Experimental results

When HoBa2Cu3O6.13 (tetragonal, annealed under vacuum at 450 C) is measured, the unit cell is a = 3.86 Å, c = 11.791 Å.